Reported measurements

| compound | melting point [°C], measured |
|---|---|
| PrB6 (cubic, CsCl type) | 2610 |
| Nd6Ga3.333Se14 (incongruent) | 1226 |
| Pd4.8P (congruent) | 780 |
| Mn1.34Sn6.66Bi8Se20 (monoclinic, congruent) | 688 |